| formula | melting point [°C], experimental |
|---|---|
| Mo2Re3 | 2600 |
| KNO3 | 337 |
| RaBr2 | 723 |
| NaBr | 741 |